Laboratory data

By experiment, one obtains for Cu2Mg (cF24) a unit cell of a = 7.04 Å.

Measurements on Cs2WO3Cl4 (powder, cubic) yield a unit cell of a = 10.17 Å.

By experiment, one obtains for Ba3YbInS6 (R-3c, K4CdCl6 type) a unit cell of a = 12.06 Å, c = 13.71 Å.

Measurements on ZnMn3O7(H2O)3 (chalcophanite) yield a unit cell of a = 7.53 Å, b = 7.53 Å, c = 8.2 Å.

By experiment, one obtains for TbSI (hexagonal) a unit cell of a = 10.66 Å, c = 4.2 Å.

Measurements on Ag2Pb3Si2S8 (cubic, 80 K) yield a unit cell of a = 13.92 Å.

Measurements on Cr5Al8 (R3m, D8_10 type) yield a unit cell of a = 12.72 Å, c = 7.93 Å.

By experiment, one obtains for Zr2InC (P63/mmc, H phase (Cr2AlC type)) a unit cell of c = 14.91 Å.

Measurements on AlN (P63mc, ceramic, wurtzite, sintered at 5 GPa, 1700 C, 75 min; residual compressive stress about 1.4 GPa) yield a unit cell of a = 3.11 Å, c = 4.98 Å.

Measurements on Yb (γ, hP2, below 270 K) yield a unit cell of a = 3.88 Å, c = 6.39 Å.

Measurements on PbS (Fm-3m, galena) yield a unit cell of a = 5.92 Å.

By experiment, one obtains for Y2O2Bi (I4/mmm, powder, ThCr2Si2 type) a unit cell of a = 3.87 Å, c = 13.25 Å.

Measurements on La (hexagonal) yield a unit cell of a = 3.75 Å.

By experiment, one obtains for ZnFe2O4 (Fd-3m, powder, spinel, nanocrystalline, nominal composition, secondary Fe2O3 phase present) a unit cell of a = 8.41 Å.

By experiment, one obtains for LaCa2Mn2O7 (Ruddlesden-Popper type) a unit cell of a = 5.46 Å, b = 5.41 Å, c = 19.27 Å.

By experiment, one obtains for K3Mn(CN)6 (K3Fe(CN)6 type) a unit cell of a = 13.59 Å.

By experiment, one obtains for Ge2Bi2Te5 (trigonal, 87 K) a unit cell of a = 4.28 Å, c = 17.27 Å.

Measurements on Ba7.97Ga12.0Al3.83Sn30.2 (I-43m, type-VIII clathrate, 300 K) yield a unit cell of a = 11.61 Å.

Measurements on SiO2 (β-quartz, high-temperature phase) yield a unit cell of a = 5 Å, c = 5.46 Å.

By experiment, one obtains for Li2BeF4 (Be2SiO4 type, hexagonal cell) a unit cell of a = 13.29 Å, c = 8.91 Å.

By experiment, one obtains for Mg2TiO4 (Fd-3m, polycrystal, spinel, quenched from 900 C) a unit cell of a = 8.44 Å.

By experiment, one obtains for PdS2Cl6 a unit cell of a = 6.18 Å, b = 7.54 Å, c = 7.11 Å.

By experiment, one obtains for TaS2 (trigonal, one-layer) a unit cell of a = 3.35 Å, c = 5.86 Å.

By experiment, one obtains for Na2Fe2F7 (monoclinic weberite type (Z = 16), 298 K) a unit cell of a = 12.68 Å, b = 7.42 Å, c = 24.71 Å.